Experiment gives KLaF4 (Fm-3m, α, CaF2 type (C1)) a unit cell of a = 5.94 Å.
Experiments find that La0.3Ca0.7Fe0.3Mn0.7O3 (cubic) has a unit cell of a = 3.796 Å.
Experiment gives Ga2Ho3 (I4/mcm, Ga2Gd3 type) a unit cell of a = 11.489 Å, c = 14.7 Å.
Experiments find that Ba(Er0.67W0.33)O3 (Fm-3m, (NH4)3FeF6 structure, ordered perovskite) has a unit cell of a = 8.386 Å.
Experiments find that Li0.12Na0.88Ta0.25Nb0.75O3 (R3c, ceramic, rhombohedral R3c, initial ceramic, coexisting with P21ma phase) has a unit cell of a = 5.47 Å, c = 13.72 Å.
Experiments find that NbP (I4122, β-NbP) has a unit cell of a = 3.325 Å.
Experiments find that Cu2FeSnS4 (tetragonal (stannite)) has a unit cell of c = 10.73 Å.
Experiments find that Sb5O7I (2MA (beta)) has a unit cell of a = 6.759 Å, b = 12.718 Å, c = 13.405 Å.
Experiments find that ScNi2Al (Fm-3m, MnCu2Al type) has a unit cell of a = 5.99 Å.
Experiments find that LuFeZn7O10 (R-3m, (1,7)-type) has a unit cell of a = 3.31 Å, c = 72.22 Å.
Experiment gives Cu0.5Fe0.5Rh2S4 (Fd-3m, spinel) a unit cell of a = 9.85 Å.
Experiments find that CdS (F-43m, zincblende) has a unit cell of a = 5.838 Å.
Experiment gives ScRu4B4 (I41/acd, LuRu4B4 type) a unit cell of a = 7.346 Å, c = 14.895 Å.
Experiment gives Ag2Si(S2O7)3 (trigonal, 153 K) a unit cell of a = 15.949 Å, c = 10.313 Å.
Experiment gives Pt3Ge2 (orthorhombic) a unit cell of a = 12.24 Å, b = 7.549 Å, c = 6.854 Å.
Experiments find that Eu (Im-3m, bcc A2, 298 K) has a unit cell of a = 4.577 Å.
Experiments find that Tl0.5Pb0.5Sr2CaCu2O7 has a unit cell of c = 12.147 Å.
Experiments find that TbHg (Pm-3m, CsCl type) has a unit cell of a = 3.69 Å.
Experiments find that Co(ClO4)2(H2O)6 (pseudo-hexagonal cell) has a unit cell of a = 15.52 Å, c = 5.26 Å.
Experiments find that EuP5O14 (monoclinic I) has a unit cell of a = 8.74 Å, b = 8.93 Å, c = 12.95 Å.
Experiments find that CuPbTeO5 (triclinic) has a unit cell of a = 12.269 Å, b = 6.412 Å, c = 11.26 Å.
Experiment gives BaLa0.15Fe11.85O19 (P63/mmc, powder, magnetoplumbite, 298 K) a unit cell of a = 5.894 Å, c = 23.202 Å.
Experiments find that SiO2 (low quartz) has a unit cell of a = 4.91 Å, c = 5.41 Å.
Experiments find that Sm2SiO4Te (orthorhombic, 115 K) has a unit cell of a = 6.201 Å, b = 7.091 Å, c = 11.077 Å.
Experiments find that U3Sb4 (I-43d, Th3P4 type) has a unit cell of a = 9.11 Å.
Experiment gives Ga2S3 (ordered wurtzite superstructure, ordered vacancies, annealed at 1150 C) a unit cell of c = 18.05 Å.
Experiment gives UP0.63Se0.37 a unit cell of a = 5.645 Å.
Experiments find that TiO2 (I41/amd, film, anatase, sol-gel, annealed at 673 K) has a unit cell of a = 3.772 Å, c = 9.482 Å.
Experiment gives K2B4O7 (triclinic) a unit cell of c = 10.413 Å.
Experiment gives Nd1.1Fe4B4 (rare-earth sublattice subcell of composite structure, 298 K) a unit cell of c = 3.523 Å.
Experiment gives LaCrO3 (ceramic, orthorhombic distorted perovskite, sintered sample, La1.00Cr1.02O3, 298 K) a unit cell of a = 5.485 Å, b = 5.524 Å, c = 7.758 Å.
Experiment gives K2H8(PO4)2(P2O7) a unit cell of a = 9.364 Å, b = 7.458 Å, c = 19.56 Å.